NiSc₂ is a metal, with no bandgap. Dinickel silicide is a metal ($E_g$ = 0 eV). ThNi₂B₂C is a metal ($E_g$ = 0 eV). Ni0.5Zn0.5Fe2O4 ($E_g$ = 2.02 eV) is a semiconductor. The bandgap of trinickel phosphide is 0 eV, as it is metallic. SrNi₂Ge₂ is a metal ($E_g$ = 0 eV).